Measured properties

When Os is measured, the melting point is 3015 °C.
When NiSb is measured, the melting point is 1147 °C.
When TiO2 (tetragonal) is measured, the melting point is 1825 °C.
When As (triple point, above 1 atm) is measured, the melting point is 817 °C.
When UO2Cl2 (Pnma) is measured, the melting point is 578 °C.
When K3Sc(SO4)3 (congruent) is measured, the melting point is 976 °C.
When Be17Nb2 (rhombohedral) is measured, the melting point is 1800 °C.
When Ca is measured, the melting point is 846 °C.
Researchers measured MnAl6 (incongruent) and found that its melting point is 708 °C.
Researchers measured ZrC (face-centered cubic) and found that its melting point is 3532 °C.
When SiO2 (approximate, rounded value) is measured, the melting point is 1700 °C.
Researchers measured Re2(PF3)10 and found that its melting point is 182 °C.
When TiO2 (in O2 at 760 torr) is measured, the melting point is 1870 °C.
When LiNO3 is measured, the melting point is 256 °C.
When Sm2O3 (approximate) is measured, the melting point is 2320 °C.
When CsCl (β) is measured, the melting point is 649 °C.